composition	formation enthalpy (experimental) [kJ/mol]
PbSO4 (298 K)	-920
Hg2Cl2 (298 K)	-265.5
SiC (hexagonal α, 298 K)	-71.55
InSe	-120
Zr4Si (298 K)	-218
AuF3 (298 K)	-364
SiI4 (298 K)	-199
Cu2Se (α, 298.15 K)	-59.3
PbO (α, tetragonal)	-219
HgO (yellow, 298 K)	-90.85
HgO (yellow, orthorhombic, 298 K)	-90.83
KHCO3 (298 K)	-963
NaAlCO3(OH)2 (dawsonite, 298.15 K)	-1964
InS (298.15 K)	-138.1
NbCl5 (298 K)	-796
Ta5Si3 (tetragonal, 298 K)	-334.7
RbF (298 K)	-553.1
SiI4 (298.15 K)	-189.53
BeSO4(H2O) (298 K)	-1518.4
CrF2 (298 K)	-762
HoH2	-226
MoOBr3	-464
Bi2O3 (298 K)	-578.2
Ca3(PO4)2 (298 K)	-4097.8